| formula | magnetic order, experimental |
|---|---|
| RbO2 (CaC2 type) | antiferromagnetic |
| CeRuSiH (zero field, incommensurate) | antiferromagnetic |
| Bi0.665Dy0.035Pb0.3Fe0.85Nb0.15O3 (R3c, ceramic, rhombohedrally distorted perovskite, with slight ferromagnetic component, 4.2 K) | antiferromagnetic |
| YbMnO3 (P63cm, hexagonal, Mn sublattice) | antiferromagnetic |
| SmMn2Ge2 (reentrant ferromagnet below 64 K) | ferromagnetic |
| FeP (Pnma, helical) | antiferromagnetic |
| Rh2FeGe | ferromagnetic |
| Nd (fcc) | ferromagnetic |
| Mn3GaN (triangular order) | antiferromagnetic |
| Ba2Fe6O11 | antiferromagnetic |
| DyVO4 (zircon type (orthorhombic below Jahn-Teller transition)) | antiferromagnetic |
| Pr (double hexagonal) | antiferromagnetic |
| Zn0.5Ni0.5Fe2O4 | ferrimagnetic |
| Ho (spiral antiferromagnetic at higher temperature) | ferromagnetic |
| Tb (P63/mmc, hcp) | ferromagnetic |
| TbRhGe (Pnma, TiNiSi type) | antiferromagnetic |
| RbNiF3 (6H hexagonal perovskite) | ferrimagnetic |
| DyCo3B2 | ferrimagnetic |
| NiO (rock salt) | antiferromagnetic |
| Ni3Fe (Pm-3m, L1_2, atomically ordered) | ferromagnetic |
| In0.96Cr0.04N (film, wurtzite) | ferromagnetic |
| HoB6 (Pm-3m, CaB6 type) | antiferromagnetic |
| UPt (weak itinerant ferromagnet) | ferromagnetic |
| NiCo2O4 (spinel) | ferrimagnetic |